CaZrO3 (perovskite) | experimental | melting point 2350 °C
LaAlO3 (rhombohedral perovskite) | experimental | melting point 2100 °C
CaAl12O19 (hexagonal, incongruent, approximate) | experimental | melting point 1850 °C
CoAl2O4 | experimental | melting point 1955 °C
AmF3 | experimental | melting point 1395 °C
CrS | experimental | melting point 1567 °C
Pb4SeBr6 (orthorhombic, incongruent) | experimental | melting point 383 °C
Ni | experimental | melting point 1445 °C